Experimental results

Y3Al5O12 (ceramic, at 333 nm, 1.0 at% Nd-doped, transparent ceramic) was studied experimentally, and its refractive index equals 1.9. As measured, Ce2(SO4)3(H2O)4 (at 589 nm, monoclinic, middle principal value) is found to have a refractive index of 1.6. K2S2O6 (along c) was studied experimentally, and its refractive index equals 1.5. As measured, Pb2Mn2Si2O9 (Pbcn, at 589 nm, kentrolite, middle principal value) is found to have a refractive index of 2.2. CaFe(SiO3)2 (at 589 nm, least principal value) was studied experimentally, and its refractive index equals 1.7. Al(OH)3 (P21/c, at 589 nm, hydrargillite (gibbsite), least principal value) was studied experimentally, and its refractive index equals 1.6. As measured, Na2CaPO4F (at 589 nm, nacaphite, middle principal value) is found to have a refractive index of 1.5. AgGaS2 (at 633 nm, in the basal plane) was studied experimentally, and its refractive index equals 2.5.